Q: What core-level binding energy has been measured for Eu (5p, unsplit, for Eu)?
A: 22 eV.

Q: What core-level binding energy has been measured for ReO3 (film, 4f5/2, fitted component at annealed Cu(Re)/SiO2 interface, for Re)?
A: 47.7 eV.

Q: What core-level binding energy has been measured for (NaPO3)3 (2p, for P)?
A: 133.5 eV.

Task: give the experimental result for Bi2Sr2CaCu2O8 (1s, higher-energy line of two, annealed in Ar, for O).
Answer: core-level binding energy 529 eV

Task: give the experimental result for CuFeS2 (chalcopyrite, Fe 2p, Fe(II), unleached porphyry-type ore mineral, for Fe).
Answer: core-level binding energy 708.8 eV

Q: What core-level binding energy has been measured for Ga2O3 (film, β, 2p, higher-energy peak of the doublet, film 3-4 nm thick, for Ga)?
A: 1144.4 eV.

Q: What core-level binding energy has been measured for Dy (5p, doublet not resolved, for Dy)?
A: 26 eV.

Q: What core-level binding energy has been measured for Y2Mo3O12 (3d5/2, undoped, for Y)?
A: 158.1 eV.